Reported measurements

Gd3Sc2Ga3O12 (garnet, 300 K) by measurement -> linear thermal expansion coefficient 7.8 10⁻⁶/K
Lu (along c, 100 K) by measurement -> linear thermal expansion coefficient 18 10⁻⁶/K
Fe (600 K) by measurement -> linear thermal expansion coefficient 16 10⁻⁶/K
BaTi4O9 by measurement -> linear thermal expansion coefficient 8.3 10⁻⁶/K
CaF2 (polycrystal, hot-pressed) by measurement -> linear thermal expansion coefficient 19 10⁻⁶/K
TiC (ceramic, hot-pressed, 96.5% dense) by measurement -> linear thermal expansion coefficient 7.4 10⁻⁶/K
Ga (along a, 293 K) by measurement -> linear thermal expansion coefficient 17 10⁻⁶/K
Pt (polycrystal, 82 to 289 K) by measurement -> linear thermal expansion coefficient 8 10⁻⁶/K
Y3Al5O12 by measurement -> linear thermal expansion coefficient 7 10⁻⁶/K
YB6 (Pm-3m, CaB6 type) by measurement -> linear thermal expansion coefficient 6.2 10⁻⁶/K
P (cubic) by measurement -> linear thermal expansion coefficient 126 10⁻⁶/K
U (along a, 298 to 598 K) by measurement -> linear thermal expansion coefficient 26 10⁻⁶/K
InN (hexagonal, along a) by measurement -> linear thermal expansion coefficient 3.8 10⁻⁶/K
C (Fd-3m, diamond, 173 K) by measurement -> linear thermal expansion coefficient 0.4 10⁻⁶/K
NaH (300 to 673 K) by measurement -> linear thermal expansion coefficient 64 10⁻⁶/K
Cu (99.95% pure) by measurement -> linear thermal expansion coefficient 16 10⁻⁶/K